Measured properties

| formula | density [g/cm³], measured |
|---|---|
| Sb (alpha (grey), rhombohedral, 298 K) | 6.68 |
| Ca(OH)2 (P-3m1, portlandite) | 2.24 |
| Fe3Si (Fm-3m, cubic) | 7.23 |
| AgPbSb3S6 (Pmma, andorite) | 5.38 |
| Rb2CoI4 (P21/m, Sr2GeS4 type) | 4.02 |
| Pb2Mg2(OH)2Si2O7 (molybdophyllite, specific gravity of mineral) | 4.72 |
| Rb2ZnSn3S8 (β, cubic, X-ray density) | 3.562 |
| YH3 (hexagonal) | 3.946 |
| Cu3AsSe3 (Fd-3m, mgriite, calculated from X-ray cell) | 4.9 |
| Ti (heat-exchanger construction material) | 4.5 |
| Na2(B(CN)3)(NH3)3 (orthorhombic, calculated from X-ray cell, 110 K) | 1.261 |
| In2O3 (Ia-3, D5_3) | 7.179 |